Experimental results

In the laboratory, GaAs (acceptor, for Ag) shows a defect level above the valence band of 0.239 eV.
In the laboratory, Si (float zone, for dislocation) shows a defect level above the valence band of 0.35 eV.
In the laboratory, GaAs (donor, for As antisite (As on Ga site)) shows a defect level above the valence band of 0.52 eV.
According to lab measurements, Si (donor, substitutional, activation energy, for Co) has a defect level above the valence band of 0.41 eV.
In the laboratory, Si (interstitial, for Mn) shows a defect level above the valence band of 0.27 eV.
According to lab measurements, Si (donor, for Zn-Mn pair) has a defect level above the valence band of 0.18 eV.
According to lab measurements, Si (Ti-related level, for Ti) has a defect level above the valence band of 0.26 eV.
According to lab measurements, Si (ion-implanted, level unstable over weeks, for O) has a defect level above the valence band of 0.41 eV.
According to lab measurements, Si (substitutional, donor (+/0), activation enthalpy, for Ni) has a defect level above the valence band of 0.16 eV.
In the laboratory, GaN (one of four reported levels, for Mg) shows a defect level above the valence band of 0.25 eV.
According to lab measurements, Si (interstitial, for Mn) has a defect level above the valence band of 0.25 eV.
According to lab measurements, C (Fd-3m, diamond, acceptor, isolated substitutional, for B) has a defect level above the valence band of 0.37 eV.
In the laboratory, Ge (double acceptor, first ionisation level, for Zn) shows a defect level above the valence band of 0.03 eV.
According to lab measurements, GaP (donor, zero-phonon photoneutralization threshold, near liquid He temperature, for O) has a defect level above the valence band of 1.4515 eV.
According to lab measurements, Ge (proton-irradiated p-type, for divacancy-hydrogen related defect) has a defect level above the valence band of 0.3 eV.
According to lab measurements, Ge (acceptor, first ionization, for Zn) has a defect level above the valence band of 0.03 eV.